Researchers measured Fe2SiO4 (fayalite, Fe2+, natural sample, for Fe) and found that its quadrupole splitting is 2.82 mm/s.

When (Y0.84Sr0.16)Sr2Cu2.77Fe0.01(SO4)0.22O6.12 (Pmmm, polycrystal, species B, fivefold pyramidal Cu(1) site, for Fe, 298 K) is measured, the quadrupole splitting is 1.04 mm/s.

When GdCo3FeB (6i site, for Fe, 298 K) is measured, the quadrupole splitting is 0.89 mm/s.

Researchers measured KAu(CN)4 (for Au, 4.2 K) and found that its quadrupole splitting is 6.93 mm/s.

When Li0.86Fe0.05Ta0.95S2 (P-3m1, powder, 1T, doublet 2 of 2, for Fe, 298 K) is measured, the quadrupole splitting is 1.42 mm/s.

Researchers measured FeOOH (β, for Fe, 298 K) and found that its quadrupole splitting is 0.65 mm/s.

When Fe3O4 (powder, magnetite, spinel, B site, magnetic sextet, prepared from ferrous sulfate, for Fe) is measured, the quadrupole splitting is 0.03 mm/s.

Researchers measured IrF6 (from perturbation of the magnetic spectrum, for Ir, 4.2 K) and found that its quadrupole splitting is 0.47 mm/s.